Values from experiment

compound	bond length (measured) [Å]
TaN (Fm-3m, NaCl type (B1), for Ta-N)	2.168
Co9S8 (cF68, tetrahedral Co(2) to S(2), for Co-S)	2.21
YClH2 (R-3m, for Y-Cl)	2.766
NaHAs2O6 (octahedral As, terminal O, for As-O)	1.77
WO3 (P-1, β, triclinic, shortest bond of W(1) site, W(1)-O(5), for W-O, 298 K)	1.751
Al2SiO5 (P-1, kyanite, mean over AlO6 octahedra, for Al-O)	1.92
Pu (I4/mmm, δ′, bct, for Pu-Pu, 723 K)	3.242
CdS (F-43m, zincblende, precipitated from solution, for Cd-S)	2.52
Ca2CrO4Cl (Pbcm, shorter of two Cr-O distances, for Cr-O)	1.685
Ag0.68V2O5 (C2/m, shortest V(1)-O distance, terminal oxygen, for V-O)	1.49
PtBr2 (four-coordinate metal, for Pt-Br)	2.48
ThSi2 (I41/amd, α-ThSi2 type (tI12), for Th-Si)	3.16
MoO2Cl2(POCl3) (P21/c, for P-O)	1.46
H2O (ice Ih, apparent, disordered H, corrected for thermal motion, bond oblique to c, for O-H, 123 K)	1.004
Cr (for Cr-Cr, 298 K)	2.498
Mg3Si4O10(OH)2 (talc, mean over M(2) octahedron, for Mg-O)	2.07
Pr117Co57Sn112 (Fm-3m, powder, for Co-Sn)	2.4396
O(HgI)2(HgOH)ClO4 (central oxonium O to Hg of HgI, for Hg-O)	2.05
Bi2O3 (P21/c, α, shortest bond at Bi(2) site, for Bi-O)	2.14
(NSCl)3 (for N-S)	1.605
Sb2ZnO4 (P42/mbc, Pb3O4 type, shorter of two Sb-O distances, for Sb-O)	1.87
Bi0.75Sr0.25MnO3 (Imma, powder, perovskite, mean Mn-O2 bond, for Mn-O)	1.9704
Nd0.8Sr0.2Mn0.7Co0.3O3 (Pnma, powder, orthorhombic perovskite, mixed Mn/Co site to O1, freeze-dried sample, for Mn-O)	1.957
Cs2PbI2Cl2 (I4/mmm, K2NiF4 type, for Pb-I, 293 K)	3.17
Mg2Sn (Fm-3m, anti-fluorite, for Mg-Sn)	2.928
FeGe2 (for Fe-Fe)	2.48
K(HSO4)(H2SO4) (mean, unprotonated O, H2SO4 tetrahedra, for S-O)	1.421
IrB1.35 (mC19, for B-B)	1.57
Tb2O2SO4 (C2/c, powder, monoclinic C2/c, shortest of several RE-O distances, for Tb-O)	2.14
SnI2 (shortest bond, second listed Sn site, for Sn-I)	3.147
BaO (Fm-3m, rock salt, for Ba-O, 298 K)	2.765
UAl8Fe4 (I4/mmm, ThMn12 type, for U-Al)	3.009